FeSi (P213) | measured | Curie-Weiss temperature -149 K
K5V3F14 (fit over 190-500 K) | measured | Curie-Weiss temperature -77 K
KMn0.739Co0.261F3 (fitted over 300 to 600 K) | measured | Curie-Weiss temperature -180 K
NdSb (Fm-3m, NaCl type) | measured | Curie-Weiss temperature -3 K
ZnCr2Se4 (spinel) | measured | Curie-Weiss temperature 115 K
ErBa2Cu3O6.82 (orthorhombic, as grown in O2) | measured | Curie-Weiss temperature -15 K
FeSn2 | measured | Curie-Weiss temperature -230 K
YbNi4B | measured | Curie-Weiss temperature -130 K
Gd (hcp) | measured | Curie-Weiss temperature 317 K
TmPt2Si2 | measured | Curie-Weiss temperature 65 K
Eu2(SO4)3 (293 to 628 K) | measured | Curie-Weiss temperature -100 K
Gd2Cl2C2 | measured | Curie-Weiss temperature -21 K